When Pr0.5Sr0.5MnO3 (approximate, at 100 Oe) is measured, the Curie temperature is 275 K.
Researchers measured ErFe0.8Ni0.2O2.8F0.2 and found that its Curie temperature is 620 K.